- LiH (298 K): formation enthalpy (measured) -90.6 kJ/mol
- ZrSi2: formation enthalpy (measured) -149 kJ/mol
- Li2B4O7 (tetragonal, 298 K): formation enthalpy (measured) -3374.4 kJ/mol
- BaO (298.15 K): formation enthalpy (measured) -548 kJ/mol
- BiOBr: formation enthalpy (measured) -297 kJ/mol
- P4O10 (R3c, trigonal, metastable molecular, 298.15 K): formation enthalpy (measured) -2990 kJ/mol
- PrNi (298 K): formation enthalpy (measured) -56.2 kJ/mol
- MgSO4(H2O)7 (epsomite, 298 K): formation enthalpy (measured) -3388.7 kJ/mol